Values from experiment

formula & method & density [g/cm³] \\
\hline
YAsO4 (I41/amd, chernovite (zircon type)) & experiment & 4.85 \\